LaBGeO5 (at 632.8 nm, undoped, in the basal plane, 296 K) | lab-measured | refractive index 1.8